Measurements on Cu (373 K) yield a Grüneisen parameter of 2.1.
Measurements on Bi4(SiO4)3 (298 K) yield a Grüneisen parameter of 1.9.
Measurements on Mo (at normal volume (V/V0 = 1)) yield a Grüneisen parameter of 1.6.
By experiment, one obtains for La1.85Sr0.15CuO4 (from thermal expansion, using bulk modulus 120 GPa, 293 K) a Grüneisen parameter of 1.6.
By experiment, one obtains for Pb (Fm-3m, fcc) a Grüneisen parameter of 2.7.
By experiment, one obtains for W (bcc) a Grüneisen parameter of 1.8.
By experiment, one obtains for Kr (solid, free-standing crystal, 60 K) a Grüneisen parameter of 2.8.
Measurements on ReO3 (cubic, from measured expansion, bulk modulus and heat capacity, 354 K) yield a Grüneisen parameter of 0.49.